Os0.34W0.66 (P42/mnm, D8_b) | lab-measured | unit cell a = 9.63 Å, c = 4.98 Å
CsPbIBr2 (δ (non-perovskite), 298 K) | lab-measured | unit cell a = 4.8 Å, b = 9.98 Å, c = 17.18 Å
NaY(SO4)2(H2O) (P3221, powder) | lab-measured | unit cell a = 6.83 Å, c = 12.71 Å
NdFe4As12 (Im-3, filled skutterudite) | lab-measured | unit cell a = 8.31 Å